Measured properties

MgSiO3 (Pnma, perovskite, to post-perovskite (CaIrO3 type, Cmcm), approximate, 2500 K) | experimental | transition pressure 110 GPa